Measured properties

RbMnF3 (simple cubic) | lab-measured | magnetic order antiferromagnetic
SrMnO3 (P63/mmc, hexagonal) | lab-measured | magnetic order antiferromagnetic
NiPt (disordered fcc, chemically disordered) | lab-measured | magnetic order ferromagnetic
NiCrO4 (Cmcm, orthorhombic) | lab-measured | magnetic order antiferromagnetic
ZrZn2 (very weak itinerant ferromagnet) | lab-measured | magnetic order ferromagnetic
DyNi2Ge2 | lab-measured | magnetic order antiferromagnetic
(NH3)K2RbC60 (powder) | lab-measured | magnetic order antiferromagnetic
Fe7C3 | lab-measured | magnetic order ferromagnetic
Mn1.5FeTi0.5O4 (spinel) | lab-measured | magnetic order ferrimagnetic
Ni3Al (weak itinerant) | lab-measured | magnetic order ferromagnetic
EuZn2 | lab-measured | magnetic order antiferromagnetic
Sc0.76In0.24 (disordered solid solution) | lab-measured | magnetic order ferromagnetic
Mn0.98Fe0.04Ni0.98Ge (Pnma, TiNiSi type, 5 K) | lab-measured | magnetic order antiferromagnetic
UOS (P4/nmm, PbFCl type) | lab-measured | magnetic order antiferromagnetic
Ba3CoSb2O9 (120° structure in zero field) | lab-measured | magnetic order antiferromagnetic
DyVO4 (zircon type (orthorhombic below Jahn-Teller transition)) | lab-measured | magnetic order antiferromagnetic